Reported measurements

According to lab measurements, LiNbO3 (trigonal 3m) has a piezoelectric coefficient e15 of 3.7 C/m². According to lab measurements, Ba0.4Na0.2NbO3 (orthorhombic mm2) has a piezoelectric coefficient e15 of 2.4 C/m².